Experimental results

Experiments find that BaSi2O5 (orthorhombic) has a melting point of 1420 °C.